[lab-measured] Pb (for Bi): diffusion prefactor D0 = 0.0077 cm²/s
[lab-measured] Zr (β, high-energy term of two-exponential fit, for Nb, 1155 to 2031 K): diffusion prefactor D0 = 0.26 cm²/s
[lab-measured] Al0.420Ni0.580 (polycrystal, for In, 1273 to 1623 K): diffusion prefactor D0 = 0.000183 cm²/s
[lab-measured] Cu0.69Zn0.31 (for Cu, 873 to 1173 K): diffusion prefactor D0 = 0.34 cm²/s
[lab-measured] Pr (polycrystal, β, for La, 1080 to 1190 K): diffusion prefactor D0 = 0.018 cm²/s
[lab-measured] NiCr2O4 (for Cr): diffusion prefactor D0 = 0.74 cm²/s
[lab-measured] Al (protium, absence of trapping, for H): diffusion prefactor D0 = 0.0002 cm²/s
[lab-measured] GaSb (F-43m, zincblende, for In): diffusion prefactor D0 = 1.2e-07 cm²/s